Fe0.30Ir0.70 (approximate) by measurement -> Néel temperature 40 K
Dy2Fe3Si5 by measurement -> Néel temperature 4 K
FeMoO4 (high-pressure modification (triclinically distorted NiWO4 type)) by measurement -> Néel temperature 45 K
Ho (conical ferromagnetic below 20 K) by measurement -> Néel temperature 132 K
CuCl2(H2O)2 by measurement -> Néel temperature 4.36 K
Fe0.652Mn0.348Cl2 by measurement -> Néel temperature 10.3 K
KCuF3 by measurement -> Néel temperature 39.51 K
FeOOH (β, approximate) by measurement -> Néel temperature 285 K
EuAl2Ge2 by measurement -> Néel temperature 27 K
TbMnO3 (Pnma, GdFeO3 type perovskite, onset of incommensurate sinusoidal order) by measurement -> Néel temperature 42 K
ErPd2Sn by measurement -> Néel temperature 0.7 K
Sm (ordering of cubic sites) by measurement -> Néel temperature 14 K
Ho (P63/mmc, hcp, antiferromagnetic spiral phase) by measurement -> Néel temperature 132 K
Ba2CoGe2O7 (canted square-lattice antiferromagnet below TN) by measurement -> Néel temperature 6.7 K
BaCo2(AsO4)2 (R-3, helimagnetic order) by measurement -> Néel temperature 5.4 K
PrFeO3 (Fe sublattice ordering) by measurement -> Néel temperature 701 K
Ce1.2Mo6S8 (ceramic, Chevrel phase, approximate) by measurement -> Néel temperature 2 K
MnCl2(H2O)4 (approximate, zero field) by measurement -> Néel temperature 1.73 K
LaSr2Mn2O7 (powder, n=2 Ruddlesden-Popper) by measurement -> Néel temperature 200 K
NiF2 (body-centered tetragonal) by measurement -> Néel temperature 74 K
Ba3Cu2O4Cl2 (Pmma) by measurement -> Néel temperature 20 K
CrSb by measurement -> Néel temperature 723 K
MnHg (powder) by measurement -> Néel temperature 460 K
Mn3NiN (perovskite) by measurement -> Néel temperature 262 K
Ho3Al5O12 (garnet) by measurement -> Néel temperature 0.839 K
YFeO3 (perovskite, Fe sublattice ordering, slightly canted) by measurement -> Néel temperature 648 K
HoB4 (P4/mbm, UB4 type) by measurement -> Néel temperature 7 K
HoBi (Fm-3m, NaCl type) by measurement -> Néel temperature 6.7 K
TbAgSn by measurement -> Néel temperature 33 K
CrN (cubic paramagnetic to orthorhombic antiferromagnetic transition) by measurement -> Néel temperature 286 K
CsMnI3 (lower of two transitions) by measurement -> Néel temperature 8.21 K
EuNi2Ge2 by measurement -> Néel temperature 33.5 K